Measured properties

[experimental] TeO2 (Pbca, tellurite): density = 5.91 g/cm³
[experimental] C (graphite, true specific gravity): density = 2.25 g/cm³
[experimental] KAlSi3O8 (C2/m, orthoclase): density = 2.55 g/cm³
[experimental] Ag3Pb6Sb11S24 (P21/c, ramdohrite, directly measured, natural mineral): density = 5.43 g/cm³
[experimental] BaNClO3 (Pnma, X-ray density): density = 4.64 g/cm³
[experimental] Ba(Lu0.5Ta0.5)O3 (perovskite-type): density = 8.222 g/cm³
[experimental] Dy (Im-3m, β bcc, 1654 K): density = 8.23 g/cm³
[experimental] MnSnF6 (R-3, LiSbF6 type): density = 3.99 g/cm³
[experimental] MgCr2O4 (Fd-3m, picrochromite, spinel, 299 K): density = 4.415 g/cm³
[experimental] Gd2(SeO4)3(H2O)8: density = 3.31 g/cm³
[experimental] Ni11As8 (maucherite): density = 8.04 g/cm³
[experimental] Ti3Al (P63/mmc, D0_19): density = 4.1 g/cm³
[experimental] Be (fibre): density = 1.82 g/cm³
[experimental] Pu (298.2 K): density = 19.737 g/cm³
[experimental] BeMg3Al8O16 (taaffeite, specific gravity, approximate): density = 3.61 g/cm³
[experimental] B53N (tetragonal, I-tetragonal boron type): density = 2.404 g/cm³
[experimental] Co3(AsO4)2(H2O)8 (C2/m, erythrite, synthetic): density = 3.178 g/cm³
[experimental] Rb2MnCl4 (I4/mmm, K2NiF4 type): density = 2.96 g/cm³
[experimental] Be3Al2Si6O18 (beryl, emerald variety): density = 2.72 g/cm³
[experimental] BaB3O3(OH)5(H2O): density = 2.9 g/cm³
[experimental] (NH4)Ga2Mn(PO4)3(H2O)2 (monoclinic, calculated from X-ray cell): density = 3.01 g/cm³
[experimental] SiO2 (quartz, approximate value): density = 2.6 g/cm³
[experimental] Cu2ZnSiS4 (orthorhombic): density = 3.94 g/cm³
[experimental] BeAl2O4 (orthorhombic, theoretical density): density = 3.76 g/cm³